Laboratory data

- La9.333(SiO4)6O2 (P63/m): unit cell (experimental) a = 9.713 Å, c = 7.194 Å
- SnBi2S4 (hexagonal): unit cell (experimental) a = 13.5 Å, c = 4 Å
- Al6Si2O13 (mullite): unit cell (experimental) a = 7.5 Å
- Na2CaSiO4 (cubic): unit cell (experimental) a = 22.456 Å